Experimental results

- MgS2O3(H2O)3: formation enthalpy (experimental) -454.2 kcal/mol
- NaCN (298 K): formation enthalpy (experimental) -20.91 kcal/mol